ErBr3 was studied experimentally, and its melting point equals 925 °C.

Li3Rb(BeF4)2 (congruent) was studied experimentally, and its melting point equals 500 °C.

As measured, W2C (β, congruent, maximum slightly below stoichiometric carbon) is found to have a melting point of 2776 °C.

As measured, NH4Cr(SO4)2(H2O)12 (melts in its own water of crystallisation) is found to have a melting point of 94 °C.

As measured, Mn3Al2(SiO4)3 (spessartine garnet) is found to have a melting point of 1195 °C.

As measured, Cu5Cd8 (congruent) is found to have a melting point of 563 °C.

As measured, Ag (rounded to nearest 10 C) is found to have a melting point of 960 °C.

AgZr was studied experimentally, and its melting point equals 1180 °C.

As measured, AlCl3 (C2/m, monoclinic, D0_15 type, under 1625 mmHg pressure) is found to have a melting point of 192 °C.

As measured, GeClF3 (triple point) is found to have a melting point of -66.2 °C.

As measured, GdB6 (cubic) is found to have a melting point of 2510 °C.

As measured, K2TiCl4 (incongruent) is found to have a melting point of 671 °C.